composition	standard entropy (measured) [J/(mol K)]
InI	124
CaAl2 (cubic, 298 K)	85
Ca10(PO4)6(OH)2 (hydroxylapatite, natural, 298 K)	781
Au2P3 (monoclinic, 298 K)	151
CaSO4(H2O)0.5 (β, 298 K)	134
Na4P2O7(H2O)10 (monoclinic, 298 K)	689
Ge (Fd-3m, diamond, 298 K)	31
Ti (298 K)	31